composition	refractive index (experimental)
Al4C3 (R-3m, at 700 nm, in the basal plane)	2.7
K2Cd0.61Hg0.39(CN)4 (at 589 nm)	1.4
Ag4V2O7 (at 589 nm)	2.2
LiIO3 (in the basal plane)	1.9
ZrO2 (film, at 632.8 nm, evaporated without ion assistance, not fully dense)	1.8
CaB2O2(OH)4 (at 589 nm, vimsite, middle principal value)	1.6
Pb5(PO4)3Cl (at 589 nm, pyromorphite, natural mineral, in the basal plane)	2.1
Ca5(PO4)3F (P63/m, at 589 nm, apatite, along c)	1.6
Na2Mg(SO4)2(H2O)4 (at 589 nm, bloedite, least principal value)	1.5
KH2PO4 (at 633 nm, KDP, along c)	1.5
ZnSe (visible light, region of no absorption)	2.7
SiO2 (amorphous, at 240 nm, fused silica, 293 K)	1.5